| compound | second-harmonic coefficient [pm/V], lab-measured |
|---|---|
| YCa4O(BO3)3 (d12) | 0.24 |
| KNbO3 (at 1064 nm, d24) | -13.2 |